- Na2SO4: melting point (measured) 1163 K
- SrZrO3 (approximate; also given only as above 2970 K): melting point (measured) 3115 K
- Ru2Si3 (high-temperature modification, congruent): melting point (measured) 1983 K
- GaSb: melting point (measured) 985.15 K
- Fe2SiO4 (fayalite, incongruent): melting point (measured) 1490 K
- BeO (hexagonal): melting point (measured) 2823 K
- MgO (magnesia): melting point (measured) 3100 K
- H2 (solid, at 1 atm): melting point (measured) 13.95 K
- Ag (ITS-90 freezing point at 1 atm): melting point (measured) 1234.9 K
- CsI: melting point (measured) 898 K
- Ca12Al14O32F2: melting point (measured) 1850 K
- SF6 (from plastic crystal phase): melting point (measured) 222.5 K